Researchers measured GdMn2 (crystalline compound) and found that its magnetic order is antiferromagnetic.
When Fe11S12 (hexagonal pyrrhotite, below about 200 C, ferrimagnetic above) is measured, the magnetic order is antiferromagnetic.